composition	Néel temperature (measured) [K]
Sb0.92V1.08O4 (P42/mnm, powder, rutile, approximate)	50